Reported measurements

composition	melting point (lab-measured) [K]
Re2O7	570.15
CdSe (hexagonal)	1580
Tc (P63/mmc, hcp)	2430
Be3N2 (α)	2473
Mo (uncertain)	2890
InTe (I4/mcm, tetragonal)	966
WCl6 (gamma)	555
Lu	1930
Sb (R-3m, α-As type)	903.78
V2O5	963.15
Na2Si2O5 (SOL-C)	1147
Sr3N2	1303
Hg (R-3m, α-Hg)	234.32
FeSi (cubic)	1693
TiCl4 (monoclinic)	249.05
Cu2HgGeTe4	805
UAl2	1893
P4O6S4 (approximate)	383
Al (fcc, 99.996% purity)	933
ZnIn2Se4	1250
H2 (solid, approximate, molecular solid at ambient pressure)	14
Li3As	1273
HfC	4100
InTe (layered)	969
NiCl2 (R-3m, CdCl2 type, above the normal sublimation point)	1303
Be (Im-3m, β, bcc)	1560
Zn4Sb3	836
Fe2O3 (haematite)	1838
Al6Si2O13 (approximate)	2100
Ga (bulk, approximate value)	303
BiCs(PO3)4	853
Na3Sb	1130